Experimental results

[experimental] SiO2 (amorphous, fused silica, 273 K): heat capacity = 41.67 J/(mol K)
[experimental] LiI (298 K): heat capacity = 50 J/(mol K)
[experimental] C (solid carbon, 293 K): heat capacity = 8.58 J/(mol K)
[experimental] Na (273 K): heat capacity = 27.53 J/(mol K)
[experimental] Pt (mean over 0-100 C, 273 to 373 K): heat capacity = 25.4 J/(mol K)
[experimental] CaSiO3 (wollastonite, mean over range, 292 to 324 K): heat capacity = 86.5 J/(mol K)
[experimental] Sr0.48Ba0.52Nb2O6: heat capacity = 160 J/(mol K)
[experimental] Fe2O3 (298 K): heat capacity = 105 J/(mol K)